{"formula": "Pt (fcc)", "source": "lab-measured", "Young's modulus [GPa]": 173}
{"formula": "Ag (average value, isotropic, 298 K)", "source": "lab-measured", "Young's modulus [GPa]": 75}
{"formula": "Fe (polycrystal, cold-rolled, textured, along transverse direction)", "source": "lab-measured", "Young's modulus [GPa]": 273}
{"formula": "NaCl", "source": "lab-measured", "Young's modulus [GPa]": 40.2}
{"formula": "Ti (P63/mmc, α (hcp), 293 K)", "source": "lab-measured", "Young's modulus [GPa]": 115}
{"formula": "Pt (polycrystal)", "source": "lab-measured", "Young's modulus [GPa]": 166.77}
{"formula": "Mg60Cu25Gd15 (amorphous)", "source": "lab-measured", "Young's modulus [GPa]": 52.2}
{"formula": "Ti0.754Zr0.134Cr0.112N (film, arc-deposited coating under residual compressive stress, 298 K)", "source": "lab-measured", "Young's modulus [GPa]": 405}
{"formula": "TiO2 (polycrystal, tetragonal, isotropic average from single-crystal data, 293 K)", "source": "lab-measured", "Young's modulus [GPa]": 287}
{"formula": "Al2O3 (sapphire)", "source": "lab-measured", "Young's modulus [GPa]": 450}
{"formula": "Al (derived from single-crystal elastic compliances, along [100])", "source": "lab-measured", "Young's modulus [GPa]": 63.7}
{"formula": "BaTiO3 (ceramic, piezoelectric ceramic of density 5.5 g/cm3)", "source": "lab-measured", "Young's modulus [GPa]": 110}
{"formula": "BaSO4 (Pnma, polycrystal, barite, natural massive barite)", "source": "lab-measured", "Young's modulus [GPa]": 57.8}
{"formula": "Pt (polycrystal, drawn)", "source": "lab-measured", "Young's modulus [GPa]": 167}
{"formula": "Pt (annealed, 298 K)", "source": "lab-measured", "Young's modulus [GPa]": 164.6}
{"formula": "ZrC (298 K)", "source": "lab-measured", "Young's modulus [GPa]": 395}